Laboratory data

- ZrC: heat capacity (measured) 38 J/(mol K)
- As (291 K): heat capacity (measured) 24.5 J/(mol K)